Reported measurements

Q: What thermal conductivity has been measured for Cu (573 K)?
A: 3.88 W/(cm K).

Task: give the experimental result for AlSb.
Answer: thermal conductivity 0.56 W/(cm K)

Q: What thermal conductivity has been measured for Ni (298 K)?
A: 0.87 W/(cm K).

Q: What thermal conductivity has been measured for B12As2 (rhombohedral)?
A: 1.2 W/(cm K).

Task: give the experimental result for Rh (500 K).
Answer: thermal conductivity 1.4 W/(cm K)

Q: What thermal conductivity has been measured for Si?
A: 1.31 W/(cm K).

Q: What thermal conductivity has been measured for ZnSb (doped, electrical conductivity 556 S/cm, 298 K)?
A: 0.03 W/(cm K).

Task: give the experimental result for BeO (film, hexagonal, c-axis-oriented film on glass, in the basal plane, 298 K).
Answer: thermal conductivity 0.6 W/(cm K)

Task: give the experimental result for Si (doping about 1e17 cm-3, 300 K).
Answer: thermal conductivity 1.5 W/(cm K)

Q: What thermal conductivity has been measured for SiC (6H, n-type, doping 1e17 cm-3)?
A: 2.9 W/(cm K).

Q: What thermal conductivity has been measured for NbC (ceramic, hot-pressed, density 7.62 g/cm3, 1209.3 K)?
A: 0.28 W/(cm K).

Q: What thermal conductivity has been measured for ZnS (CVD)?
A: 0.17 W/(cm K).